Reported measurements

| compound | heat of fusion [kJ/mol], experimental |
|---|---|
| Nb2O5 | 103.3 |
| KCN | 14.7 |
| BeO (solid-2) | 63.178 |
| GeBi4Te7 | 263 |
| HgI2 (orthorhombic) | 18.8 |
| PbSiO3 (alamosite) | 34.5 |
| SnI2 | 19 |
| RbF | 25.74 |
| S (monoclinic, at 388.36 K) | 1.718 |
| PbCl2 | 24.27 |
| TeO2 | 29.12 |
| WO3 | 71.18 |